## SiO2 (amorphous, silica glass, visible light)
Experimental results
refractive index: 1.458

## NH4H2PO4 (at 560 nm, in the basal plane)
Experimental results
refractive index: 1.53

## Zn2Mn4O8(H2O) (I41/amd, at 589 nm, hydrohetaerolite, along c)
Experimental results
refractive index: 2.1

## AgCl (at 10600 nm, cubic)
Experimental results
refractive index: 1.98

## Y3Al5O12 (at 1060 nm, garnet)
Experimental results
refractive index: 1.83

## TiO2 (Pbca, at 589 nm, brookite, middle principal value)
Experimental results
refractive index: 2.585

## Fe7Si8O22(OH)2 (at 589 nm, grunerite, single value)
Experimental results
refractive index: 1.71

## Fe3(AsO4)2(H2O)8 (at 589 nm, greatest principal value)
Experimental results
refractive index: 1.702

## Na2SO4 (at 589 nm, monoclinic)
Experimental results
refractive index: 1.48

## PbTe (film, in infrared transparent range)
Experimental results
refractive index: 5.6

## B(OH)3 (at 589 nm, sassolite, least principal value)
Experimental results
refractive index: 1.34

## BiVO4 (at 671 nm, pucherite, middle principal value)
Experimental results
refractive index: 2.5